- GaAs (bulk, extrapolated to 0 K, for Cr, 0 K): defect level below the conduction band (experimental) 0.81 eV
- Si (donor, substitutional, for P): defect level below the conduction band (experimental) 0.04 eV
- Ge (donor, low concentration, for Sb): defect level below the conduction band (experimental) 0.0097 eV
- Si (for Ag-H complex): defect level below the conduction band (experimental) 0.09 eV
- Si (acceptor, irradiated oxygen-containing silicon, for vacancy-oxygen pair (A-center)): defect level below the conduction band (experimental) 0.17 eV
- Si (acceptor, VO(-/0), electron-irradiated, for vacancy-oxygen centre (A-centre)): defect level below the conduction band (experimental) 0.16 eV
- GaAs (donor, low concentration, for Sn): defect level below the conduction band (experimental) 0.006 eV
- Si (iron-boron pair, p-type Si, for FeB pair): defect level below the conduction band (experimental) 0.29 eV
- Si (amorphous, acceptor, 0/- transition, approximate centre of broad defect band, from mobility edge, for dangling bond): defect level below the conduction band (experimental) 0.4 eV
- Si (for stacking fault): defect level below the conduction band (experimental) 0.3 eV
- SiC (6H, irradiated n-type, tentative assignment, for C vacancy): defect level below the conduction band (experimental) 0.5 eV
- GaAs (double donor, 0/+ transition, Ga site, for As antisite): defect level below the conduction band (experimental) 0.77 eV